Measured properties

Ni (enthalpy of atomization at 298 K, 298 K) by measurement -> cohesive energy 424 kJ/mol
V (Im-3m, bcc) by measurement -> cohesive energy 510.79 kJ/mol
Na (standard atomization enthalpy at 298 K, not 0 K, 298 K) by measurement -> cohesive energy 107.5 kJ/mol
Al (enthalpy of atomisation at 298 K, 298.15 K) by measurement -> cohesive energy 326.4 kJ/mol
Zn (standard enthalpy of atomization) by measurement -> cohesive energy 131 kJ/mol
K (enthalpy of atomisation at 298 K, from standard state, 298 K) by measurement -> cohesive energy 89.62 kJ/mol
Ba (atomisation enthalpy) by measurement -> cohesive energy 180 kJ/mol
Pd (enthalpy of atomisation at 298 K, from standard state, 298 K) by measurement -> cohesive energy 376.6 kJ/mol
Fe (atomisation enthalpy) by measurement -> cohesive energy 416 kJ/mol
Rh (standard enthalpy of atomization at 298 K, 298 K) by measurement -> cohesive energy 556 kJ/mol
As (grey, trigonal, atomisation enthalpy at 298 K, 298 K) by measurement -> cohesive energy 288.7 kJ/mol
Mo (sublimation enthalpy at 25 C, 298 K) by measurement -> cohesive energy 664.5 kJ/mol
In (standard enthalpy of atomisation) by measurement -> cohesive energy 243.3 kJ/mol
Tm (sublimation enthalpy at 25 C, 298 K) by measurement -> cohesive energy 232.2 kJ/mol
Cr (atomisation enthalpy at 298 K, 298 K) by measurement -> cohesive energy 397 kJ/mol
Hf (enthalpy of atomisation at 298.15 K, 298 K) by measurement -> cohesive energy 619 kJ/mol
Cr (atomization enthalpy at 298 K, 298 K) by measurement -> cohesive energy 397 kJ/mol
Cu (standard enthalpy of atomisation at 298.15 K, 298 K) by measurement -> cohesive energy 338.3 kJ/mol
Ta (enthalpy of formation of monatomic gas at 298 K, 298 K) by measurement -> cohesive energy 786.1 kJ/mol
Sb (enthalpy of formation of gaseous atoms at 298 K, 298 K) by measurement -> cohesive energy 268.2 kJ/mol
Cs (standard enthalpy of sublimation (atomization)) by measurement -> cohesive energy 76.1 kJ/mol
Cd (atomisation enthalpy at 298 K, from standard state, 298 K) by measurement -> cohesive energy 110 kJ/mol
Ag (enthalpy of atomisation at 298.15 K, 298 K) by measurement -> cohesive energy 284.9 kJ/mol
Si (enthalpy of atomisation at 298 K, 298 K) by measurement -> cohesive energy 452 kJ/mol
Ca (enthalpy of atomization at 298 K, from standard state, 298 K) by measurement -> cohesive energy 178.2 kJ/mol
Li (enthalpy of formation of gaseous atoms at 298 K, 298 K) by measurement -> cohesive energy 155 kJ/mol
AlF3 (standard enthalpy of atomisation, 298 K) by measurement -> cohesive energy 2067.5 kJ/mol
Co (standard sublimation enthalpy, 298 K) by measurement -> cohesive energy 426.7 kJ/mol
Nd (sublimation (atomisation) enthalpy) by measurement -> cohesive energy 328 kJ/mol
In2O3 (cubic, atomization energy at 0 K, 0 K) by measurement -> cohesive energy 2152 kJ/mol
Ba (standard enthalpy of atomisation, 298 K) by measurement -> cohesive energy 178 kJ/mol
Tb (standard enthalpy of atomization, 298 K) by measurement -> cohesive energy 388.7 kJ/mol